Measured properties

According to lab measurements, Cu (Fm-3m, (111) face, fcc) has a work function of 4.94 eV. According to lab measurements, TiC (film, from Richardson plot, thick coating) has a work function of 3.35 eV. In the laboratory, ZrB2 (extrapolated to 0 K from linear high-temperature dependence) shows a work function of 3.69 eV. According to lab measurements, VB2 has a work function of 3.88 eV.